Reported measurements

[lab-measured] CsH2AsO4: elastic constant C66 = 1.7 GPa